Values from experiment

Ti (P63/mmc, alpha, hcp, commercially pure) | measured | shear modulus 44 GPa
Th (polycrystal, annealed, average value, 298 K) | measured | shear modulus 28 GPa
MgAl2O4 (spinel, sqrt(c44(c11-c12)/2) from measured single-crystal constants, 300 K) | measured | shear modulus 99.2 GPa
CaCO3 (R-3c, calcite, Hill average from measured single-crystal stiffnesses, 298 K) | measured | shear modulus 32.28 GPa
SiO2 (amorphous) | measured | shear modulus 31 GPa
Au (Voigt average of single-crystal constants) | measured | shear modulus 31 GPa
Sm (trigonal) | measured | shear modulus 19.5 GPa
SrCO3 (Pnma, strontianite (aragonite type), from single-crystal stiffnesses, 298 K) | measured | shear modulus 32 GPa
MgSiO3 (enstatite, orthorhombic pyroxene, isotropic average, 298 K) | measured | shear modulus 75.7 GPa
MgAl2O4 (750 K) | measured | shear modulus 103 GPa